The valence and conduction bands of PbBi2Te4 are separated by around 0.2 eV.

The bandgap in PbSnS3 amounts to around 1.05 eV.